Values from experiment

Measurements on URu2Si2 (body-centred tetragonal, from high-temperature susceptibility, for U, along c) yield an effective paramagnetic moment of 3.51 μB.